Measured properties

## Cu0.354Au0.646 (293 K)
Experimental results
resistivity: 12.91 μΩ cm